Reported measurements

Measurements on BaTiO3 (298 K) yield a breakdown field of 0.03 MV/cm.
Measurements on SiC (critical field) yield a breakdown field of 3 MV/cm.
By experiment, one obtains for SiC (approximate) a breakdown field of 3 MV/cm.
By experiment, one obtains for SiO2 (amorphous, fused quartz) a breakdown field of 0.3 MV/cm.
Measurements on SiO2 (amorphous, film, rapid thermal oxide, 100 Å thick, Al gate) yield a breakdown field of 8 MV/cm.
By experiment, one obtains for GaN (bulk) a breakdown field of 3.3 MV/cm.
Measurements on GaAs (avalanche critical field) yield a breakdown field of 0.4 MV/cm.
Measurements on SiC (P63mc, 4H, doping 1e17 cm-3, along c, 300 K) yield a breakdown field of 3 MV/cm.
Measurements on ThO2 (ceramic, approximate value) yield a breakdown field of 0.053 MV/cm.
By experiment, one obtains for PbTiO3 (film, reactively sputtered film) a breakdown field of 0.6 MV/cm.
Measurements on MgO (film) yield a breakdown field of 2.3 MV/cm.
By experiment, one obtains for Si3N4 (amorphous, film, RF sputtered film) a breakdown field of 1 MV/cm.
By experiment, one obtains for Al2O3 (ceramic, 96-99.5% purity) a breakdown field of 0.1 MV/cm.
By experiment, one obtains for Ge (Fd-3m, diamond, approximate, 300 K) a breakdown field of 0.1 MV/cm.
By experiment, one obtains for Si3N4 (amorphous, film, sputtered) a breakdown field of 10 MV/cm.
Measurements on LiF (298 K) yield a breakdown field of 3.1 MV/cm.
Measurements on GaN (P63mc, wurtzite, approximate) yield a breakdown field of 3 MV/cm.
By experiment, one obtains for GaAs (film, low-temperature grown) a breakdown field of 0.5 MV/cm.
Measurements on Al2O3 (film, 50 nm thick film, 298 K) yield a breakdown field of 7.6 MV/cm.
Measurements on BeO (ceramic) yield a breakdown field of 0.14 MV/cm.
By experiment, one obtains for GaN (wurtzite) a breakdown field of 3.5 MV/cm.
By experiment, one obtains for KF (optical-frequency field of CO2 laser, not d.c.) a breakdown field of 2.4 MV/cm.
Measurements on C (Fd-3m, diamond, CVD) yield a breakdown field of 10 MV/cm.
By experiment, one obtains for AlN (ceramic, >99.8% purity) a breakdown field of 0.15 MV/cm.
Measurements on Al2O3 (amorphous, film, pyrolytic film deposited at 400 C) yield a breakdown field of 2 MV/cm.
By experiment, one obtains for Gd2O3 (film, polycrystalline film deposited at 100 C on GaN) a breakdown field of 3 MV/cm.
By experiment, one obtains for Si (critical field) a breakdown field of 0.2 MV/cm.
By experiment, one obtains for SiC (P63mc, 4H, lightly doped, 300 K) a breakdown field of 2.2 MV/cm.
By experiment, one obtains for SiC (F-43m, 3C, donor doping 5e15 cm-3) a breakdown field of 1.5 MV/cm.
Measurements on BaTiO3 (typical dielectric strength of material) yield a breakdown field of 0.04 MV/cm.
By experiment, one obtains for GaN (film, avalanche, pn junction, reduced net doping NaNd/(Na+Nd) 3.2e17 cm-3, along c) a breakdown field of 3.83 MV/cm.
By experiment, one obtains for NaCl (optical-frequency field of CO2 laser, not d.c.) a breakdown field of 1.95 MV/cm.